Reported measurements

Experiment gives Ba0.6K0.4BiO3 (theoretical density of ideal crystal) a density of 7.502 g/cm³.

Experiment gives Tl4Sn5S12 (triclinic) a density of 5.54 g/cm³.